Laboratory data

According to lab measurements, Cu3AsS4 (enargite, natural mineral, specific gravity) has a density of 4.4 g/cm³.
In the laboratory, K3B3O6(H2O)4 (X-ray density) shows a density of 2.24 g/cm³.
According to lab measurements, CsNdGeS4 (orthorhombic, calculated from X-ray cell) has a density of 4.039 g/cm³.
In the laboratory, Al shows a density of 2.66 g/cm³.